composition, source, pressure derivative of the bulk modulus
"CaCO3 (R-3c, calcite, adiabatic modulus, Hill average from measured single-crystal stiffnesses, 298 K)", measured, 5.38
"Al2O3 (polycrystal, Lucalox, 0-0.4 GPa)", measured, 3.98